Measured properties

## MnCO3
Experimental results
Néel temperature: 32 K

## CeFe1.7Ir0.3Al10 (Cmcm, polycrystal, YbFe2Al10 type)
Experimental results
Néel temperature: 3.1 K

## NpAs (Fm-3m, NaCl type)
Experimental results
Néel temperature: 173.6 K

## CrSb
Experimental results
Néel temperature: 705 K

## Cr1.8Fe0.2O3 (R-3c, corundum)
Experimental results
Néel temperature: 235 K

## FePS3 (exfoliated layers, bulk to monolayer)
Experimental results
Néel temperature: 118 K

## HoNi2B2C (first-order transition to commensurate antiferromagnetic state; incommensurate spiral order sets in at 6 K)
Experimental results
Néel temperature: 5.2 K

## NdS
Experimental results
Néel temperature: 8.6 K